Some typical values of the forbidden gap are 0 eV for ScRh2 and 0 eV for Ir2Sc.